Reported measurements

Experiment gives CdTi0.4Cr1.6S4 (Fd-3m, spinel) a saturation moment per atom of 0.654 μB.
Experiments find that Co2VAl (L21/B2, at 4.2 or 5 K) has a saturation moment per atom of 0.412 μB.
Experiments find that Ni (Fm-3m, fcc, 0 K) has a saturation moment per atom of 0.6157 μB.
Experiments find that Co (fcc) has a saturation moment per atom of 1.75 μB.
Experiments find that La(Co0.807Si0.193)13 (4.2 K) has a saturation moment per atom of 0.659 μB.
Experiments find that Fe2F5(H2O)2 has a saturation moment per atom of 0.0631 μB.
Experiments find that Sr1.85Eu0.15FeMoO6 (I4/m, polycrystal, tetragonal double perovskite, 5 K) has a saturation moment per atom of 0.25 μB.
Experiment gives Y2Co14B (at 6 T, 1.5 K) a saturation moment per atom of 1.169 μB.
Experiment gives RuEu1.5Ce0.5Sr2Cu2O10 (film, c-oriented epitaxial film on SrTiO3, field in plane (easy), in the basal plane, 5 K) a saturation moment per atom of 0.176 μB.
Experiments find that MnAs (absolute saturation, 0 K) has a saturation moment per atom of 1.65 μB.
Experiments find that Mn0.945Co1.055Ge (Pnma, polycrystal, TiNiSi type, at 7 T, 5 K) has a saturation moment per atom of 1.17 μB.
Experiments find that GdAl2 (Fd-3m, C15) has a saturation moment per atom of 2.37 μB.
Experiments find that Sr1.85Sm0.15FeMoO6 (I4/m, polycrystal, tetragonal double perovskite, 100 K) has a saturation moment per atom of 0.266 μB.
Experiments find that Zn0.6Ge0.4Ni0.8Fe1.2O4 (spinel, 298 K) has a saturation moment per atom of 0.144 μB.
Experiment gives Fe0.6Rh0.4 (0 K) a saturation moment per atom of 2.26 μB.
Experiment gives Tb (observed saturation moment) a saturation moment per atom of 9.33 μB.